As measured, Co is found to have a saturation moment per atom of 1.8 μB.

PrCo4B (P6/mmm, CeCo4B type, 4.2 K) was studied experimentally, and its saturation moment per atom equals 0.85 μB.

As measured, TmMn2 (P63/mmc, hexagonal Laves C14, extrapolated value) is found to have a saturation moment per atom of 1.81 μB.

Fe (film, 3.4 monolayer film on Cu(100), spin plus orbital moment) was studied experimentally, and its saturation moment per atom equals 3.56 μB.

As measured, Fe0.7Co0.3 (Im-3m, bcc) is found to have a saturation moment per atom of 2.45 μB.

YNi3 was studied experimentally, and its saturation moment per atom equals 0.03 μB.

As measured, Rh2MnSn (L21, spontaneous magnetisation at 4.2 or 5 K) is found to have a saturation moment per atom of 0.775 μB.

CuCr2O4 was studied experimentally, and its saturation moment per atom equals 0.0557 μB.

As measured, Gd3Fe5O12 is found to have a saturation moment per atom of 0.8 μB.

Ni (bulk) was studied experimentally, and its saturation moment per atom equals 0.6 μB.

NdCo4B (P6/mmm) was studied experimentally, and its saturation moment per atom equals 0.967 μB.

Gd2NdFe5O12 (garnet, saturated in fields above 60 kOe, 4.2 K) was studied experimentally, and its saturation moment per atom equals 0.385 μB.

As measured, Y3Ga0.75Fe4.25O12 (garnet) is found to have a saturation moment per atom of 0.109 μB.

Cu0.5Co0.5Fe1.95Gd0.05O4 (powder, spinel, room-temperature value, 298 K) was studied experimentally, and its saturation moment per atom equals 0.31525 μB.

NiPt (P4/mmm, CuAu type) was studied experimentally, and its saturation moment per atom equals 0.03 μB.

As measured, NiFe2O4 (Fd-3m, inverse spinel, commercial ferrite, possibly off-stoichiometric) is found to have a saturation moment per atom of 0.329 μB.

Fe2O3 (γ, extrapolated to 0 K, 0 K) was studied experimentally, and its saturation moment per atom equals 0.46 μB.

As measured, Y2Co7B3 (at 7 T, 4 K) is found to have a saturation moment per atom of 0.177 μB.

As measured, CsMn0.5Ni0.5F3 (6H, 0 K) is found to have a saturation moment per atom of 0.088 μB.

As measured, Y0.17Fe0.83 (amorphous, film, evaporated film, no well-defined magnetic transition) is found to have a saturation moment per atom of 1.58 μB.

Co0.6Zn0.4Fe2O4 was studied experimentally, and its saturation moment per atom equals 0.786 μB.

As measured, Fe (from saturation magnetisation, 0 K) is found to have a saturation moment per atom of 2.2 μB.

Ni2MnSn (Fm-3m, L2_1) was studied experimentally, and its saturation moment per atom equals 1.01 μB.

As measured, GdZn (4.2 K) is found to have a saturation moment per atom of 3.65 μB.